For ZrNb₆, the band gap is zero. OsNb₃ is a metal, with no band gap. Diniobium nitride (Nb₂N) is a metal (Eg = 0 eV). Nb₃Se₄ is a metal, with no band gap.